Experimental results

According to lab measurements, CaMg(CO3)2 (dolomite, 293 K) has a thermal conductivity of 5.3 W/(m K).

In the laboratory, B4C (ceramic, 10B-enriched (0.25% 11B), 96% dense, 1460 K) shows a thermal conductivity of 11 W/(m K).

According to lab measurements, PbS (lattice part, 300 K) has a thermal conductivity of 2.5 W/(m K).

According to lab measurements, Be3Al2Si6O18 (beryl, natural aquamarine, along c, 366 K) has a thermal conductivity of 5.5 W/(m K).

According to lab measurements, Rh (smoothed fit to data, 298 K) has a thermal conductivity of 150 W/(m K).

In the laboratory, CaCO3 (polycrystal, aragonite, 298 K) shows a thermal conductivity of 2.2 W/(m K).

In the laboratory, Ag (Fm-3m, at the melting point) shows a thermal conductivity of 355 W/(m K).

In the laboratory, Zr (polycrystal, reactor grade, cold-worked and annealed) shows a thermal conductivity of 22 W/(m K).